## Zn0.9915Ag0.0085 (for Zn, along c, 618 to 693 K)
Experimental results
diffusion prefactor D0: 0.17 cm²/s

## Sn (tetragonal, for Sn, along c, 423 to 496 K)
Experimental results
diffusion prefactor D0: 7.7 cm²/s